compound	Schottky barrier for electrons (experimental) [eV]
GaAs (n-type, with Pd, 300 K)	0.93
InP ((110) face, n-type, clean UHV-cleaved surface, with Al)	0.325
GaAs (with ErP0.6As0.4)	0.88
SiC (P63mc, 6H, n-type, cleaved in vacuum, with Ag)	1.45